Experimental results

## WB2
Measured results
melting point: 2365 °C

## O3 (ozone)
Measured results
melting point: -192 °C

## YC2 (cubic, congruent)
Measured results
melting point: 2300 °C

## InP (F-43m, zincblende, under dissociation pressure of 2.75 MPa)
Measured results
melting point: 1062 °C